{"formula": "Cu6Si2S7 (mC60)", "source": "measured", "unit cell": "a = 16.23 Å, b = 6.32 Å, c = 9.61 Å"}
{"formula": "Nb6Sn5 (orthorhombic)", "source": "measured", "unit cell": "a = 5.655 Å, b = 9.231 Å, c = 16.814 Å"}
{"formula": "KNbO3 (cubic, 1180 K)", "source": "measured", "unit cell": "a = 4.032 Å"}
{"formula": "La0.7Sr0.3MnO3 (cubic)", "source": "measured", "unit cell": "a = 3.87 Å"}
{"formula": "Ba2TbBiO6 (monoclinic double perovskite, B-site ordering about 70%)", "source": "measured", "unit cell": "a = 6.11 Å, b = 6.082 Å, c = 8.594 Å"}
{"formula": "FeOOH (goethite (α))", "source": "measured", "unit cell": "a = 4.65 Å, b = 10.02 Å, c = 3.04 Å"}
{"formula": "Fe3S4 (greigite)", "source": "measured", "unit cell": "a = 9.881 Å"}
{"formula": "NdGaO3 (GdFeO3 type)", "source": "measured", "unit cell": "a = 5.426 Å, b = 5.502 Å, c = 7.706 Å"}
{"formula": "BaAl2Si2O8 (paracelsian, given as a sin beta, beta 90±0.5 deg)", "source": "measured", "unit cell": "a = 9.076 Å"}
{"formula": "CrSi2", "source": "measured", "unit cell": "a = 4.422 Å"}
{"formula": "HoFe2Si2 (I4/mmm, ThCr2Si2 type)", "source": "measured", "unit cell": "a = 3.901 Å, c = 9.921 Å"}
{"formula": "Sn24P19.3Br4.62I3.38 (Pm-3n, type-I clathrate)", "source": "measured", "unit cell": "a = 10.886 Å"}
{"formula": "Ni2MnGa (cubic austenite)", "source": "measured", "unit cell": "a = 5.823 Å"}
{"formula": "Cu12As4S13 (powder, tennantite, natural mineral with minor Sb)", "source": "measured", "unit cell": "a = 10.211 Å"}
{"formula": "Ru0.497Rh0.503 (ε, annealed at 1700 °C)", "source": "measured", "unit cell": "a = 2.706 Å, c = 4.304 Å"}
{"formula": "CoNa6Se4 (P63mc, Na6ZnO4 type)", "source": "measured", "unit cell": "a = 9.306 Å, c = 7.167 Å"}
{"formula": "Pb3Sb8S15 (fülöppite)", "source": "measured", "unit cell": "a = 13.441 Å, b = 11.726 Å, c = 16.93 Å"}
{"formula": "I2(SO3F)2", "source": "measured", "unit cell": "a = 5.511 Å, b = 12.054 Å, c = 13.573 Å"}
{"formula": "K2TiSi6O15 (davanite)", "source": "measured", "unit cell": "a = 7.272 Å, b = 7.48 Å, c = 6.91 Å"}
{"formula": "SmAsO4 (I41/amd, zircon)", "source": "measured", "unit cell": "a = 7.186 Å, c = 6.4 Å"}
{"formula": "La2Mg3(NO3)12(H2O)24 (R-3, hexagonal cell)", "source": "measured", "unit cell": "a = 10.989 Å, c = 34.63 Å"}
{"formula": "Ti0.99957O0.00043 (P63/mmc, α (cph), dilute O solid solution, 294 K)", "source": "measured", "unit cell": "a = 2.951 Å, c = 4.683 Å"}
{"formula": "KTa2O5F (tetragonal)", "source": "measured", "unit cell": "a = 12.569 Å, c = 3.961 Å"}
{"formula": "C60 (powder, fcc, 298 K)", "source": "measured", "unit cell": "a = 14.11 Å"}
{"formula": "NaNbO3 (lueshite, orthorhombic, 298 K)", "source": "measured", "unit cell": "a = 5.512 Å, b = 5.557 Å, c = 15.54 Å"}
{"formula": "La2ZrSe5 (orthorhombic)", "source": "measured", "unit cell": "a = 12.058 Å, b = 7.719 Å, c = 8.505 Å"}
{"formula": "P (metallic, orthorhombic A16, 298 K)", "source": "measured", "unit cell": "a = 3.32 Å, b = 4.39 Å, c = 10.52 Å"}
{"formula": "Pu2O3 (β (A), La2O3 type hexagonal)", "source": "measured", "unit cell": "a = 3.841 Å, c = 5.958 Å"}
{"formula": "BaCa4Si16O36(OH)2(H2O)10 (macdonaldite)", "source": "measured", "unit cell": "a = 14.06 Å, b = 23.52 Å, c = 13.08 Å"}
{"formula": "LiNi0.5Mn0.5O2 (Fm-3m, disordered NaCl type)", "source": "measured", "unit cell": "a = 4.137 Å"}
{"formula": "K (293 K)", "source": "measured", "unit cell": "a = 5.334 Å"}
{"formula": "Pd0.9Pt0.1 (powder, fcc, 298 K)", "source": "measured", "unit cell": "a = 3.893 Å"}